composition & method & formation enthalpy [kJ/mol] \\
\hline
Al2O3(H2O)3 (gibbsite/bayerite, 298.15 K) & experiment & -2586.7 \\
P4O10 (298 K) & experiment & -2940 \\